Reported measurements

When PuAl3 (P63/mmc, PuAl3 type, hexagonal) is measured, the Vickers hardness is 495 kgf/mm².
Researchers measured Si3N4 (P31c, (001) face, α, HV 0.3) and found that its Vickers hardness is 2780 kgf/mm².
Researchers measured Pd0.881Al0.102Ru0.017 (fcc, annealed) and found that its Vickers hardness is 224 kgf/mm².
When Fe0.739Si0.164Al0.097 ((100) face) is measured, the Vickers hardness is 320 kgf/mm².